Laboratory data

Fe0.75Mn0.25 (γ, chemical interdiffusion coefficient, for Mn, 1283 to 1523 K) | lab-measured | activation energy of diffusion 296.8 kJ/mol
Tl (P63/mmc, hcp, self-diffusion, for Tl, along c) | lab-measured | activation energy of diffusion 95.8 kJ/mol
Hf (α, for O, 773 to 1323 K) | lab-measured | activation energy of diffusion 212.7 kJ/mol
Cu0.533Zn0.467 (polycrystal, β, ordered, lower end of ordered range, curved Arrhenius plot, for Cu, 573 K) | lab-measured | activation energy of diffusion 129.8 kJ/mol
V (for C) | lab-measured | activation energy of diffusion 115.9 kJ/mol
Mg1.8Fe0.2SiO4 (olivine, interdiffusion, cation exchange with basalt, oxygen pressure 1e-9 MPa, for Ca, along c, 1493 to 1623 K) | lab-measured | activation energy of diffusion 176 kJ/mol
In0.07Pb0.93 (polycrystal, for Pb, 468 to 558 K) | lab-measured | activation energy of diffusion 69.1 kJ/mol
Ni (for H, 220 to 330 K) | lab-measured | activation energy of diffusion 37.19 kJ/mol
Fe (bcc, for Fe) | lab-measured | activation energy of diffusion 237 kJ/mol
Pd (palladium hydride, for H) | lab-measured | activation energy of diffusion 22 kJ/mol
Au (Fm-3m, fcc, for Au) | lab-measured | activation energy of diffusion 181 kJ/mol
Fe (Im-3m, α, approximate value, for Fe) | lab-measured | activation energy of diffusion 239 kJ/mol
Sn (I41/amd, β, tetragonal, for Sn, along c) | lab-measured | activation energy of diffusion 107.1 kJ/mol
Ni0.97W0.03 (chemical interdiffusion, for W, 1273 to 1589 K) | lab-measured | activation energy of diffusion 303.8 kJ/mol
Pu (polycrystal, ε, for Cu, 773 to 853 K) | lab-measured | activation energy of diffusion 51.5 kJ/mol
Fe (α, for Al, 1173 to 1373 K) | lab-measured | activation energy of diffusion 246 kJ/mol
Cu (for Cu) | lab-measured | activation energy of diffusion 196.4 kJ/mol
Ni (chemical diffusion, 0-1.5 at.% W, for W, 1423 to 1563 K) | lab-measured | activation energy of diffusion 321.5 kJ/mol
MgAl2O4 (for O) | lab-measured | activation energy of diffusion 443 kJ/mol
Zn0.9915Ag0.0085 (for Zn, 618 to 693 K) | lab-measured | activation energy of diffusion 92.4 kJ/mol
Fe0.515Cr0.485 (for Fe, 1273 to 1473 K) | lab-measured | activation energy of diffusion 275.9 kJ/mol
Cu (fcc, first term of two-exponential fit, for Cu, 1010 to 1352 K) | lab-measured | activation energy of diffusion 198.5 kJ/mol
Co0.89Ni0.11 (polycrystal, paramagnetic region, for Ni, 1417 to 1570 K) | lab-measured | activation energy of diffusion 262.5 kJ/mol
V (for Cr, 1233 to 1473 K) | lab-measured | activation energy of diffusion 270.5 kJ/mol